Reported measurements

| compound | density [kg/m³], experimental |
|---|---|
| FeCO3 (siderite) | 3830 |
| Sb (α, 298 K) | 6697 |
| Cu0.787Ni0.213 | 8770 |
| NaIO4 (tetragonal, 298 K) | 4174 |
| Tc (hcp) | 11400 |
| BaFe12O19 (P63/mmc, magnetoplumbite, theoretical density from unit cell, 298 K) | 5320 |
| Ta5Si3 (hexagonal) | 13060 |
| PbZn0.3067Nb0.6133Ti0.08O3 (PZN-8%PT, domain-engineered crystal) | 8315 |
| CaAl2O4 (monoclinic) | 2982 |
| ZrMo2 (Fd-3m, polycrystal, C15 Laves) | 8605 |
| Os (600 K) | 22390 |
| (NH4)2PtCl6 (293 K) | 3065 |